The band gap is 4.5 eV in CaGdAlO₄, against 0.9 eV in Ca₂Sn.